Q: What refractive index has been measured for BiF3 (film, at 1000 nm, evaporated film)?
A: 1.74.

Task: give the experimental result for C (Fd-3m, at 486.1 nm, diamond, 293 K).
Answer: refractive index 2.4408

Task: give the experimental result for AsS (at 600 nm, realgar, middle principal value, 298 K).
Answer: refractive index 2.67

Task: give the experimental result for LiIO3 (at 400 nm, along c).
Answer: refractive index 1.78

Q: What refractive index has been measured for Ca2Al2O5(H2O)8 (at 589 nm, along c)?
A: 1.506.

Q: What refractive index has been measured for C (Fd-3m, at 589 nm, diamond, yellow light)?
A: 2.419.

Q: What refractive index has been measured for Ca(UO2)2V2O8(H2O)4 (at 589 nm, tyuyamunite, least principal value)?
A: 1.67.

Q: What refractive index has been measured for CaFe3(SiO4)2(OH) (at 589 nm, ilvaite, monoclinic)?
A: 1.867.

Q: What refractive index has been measured for Si3N4 (amorphous, film, nominally stoichiometric)?
A: 2.05.

Q: What refractive index has been measured for ZnFe2(SO4)4(H2O)14 (at 589 nm, least principal value)?
A: 1.522.

Task: give the experimental result for ZrSiO4 (I41/amd, at 589 nm, zircon, high-property (non-metamict) gem zircon, in the basal plane).
Answer: refractive index 1.925

Task: give the experimental result for Fe3(PO4)2(OH)2 (at 589 nm, barbosalite, least principal value).
Answer: refractive index 1.77

Q: What refractive index has been measured for Ba5(AsO4)3Cl (at 589 nm, along c)?
A: 1.884.

Task: give the experimental result for CsMn(SO4)2(H2O)12 (at 589 nm).
Answer: refractive index 1.483

Task: give the experimental result for Ba3GeO5 (at 589 nm, tetragonal, greatest principal value).
Answer: refractive index 1.91

Task: give the experimental result for ZnCO3 (R-3c, at 589 nm, smithsonite, least principal value).
Answer: refractive index 1.621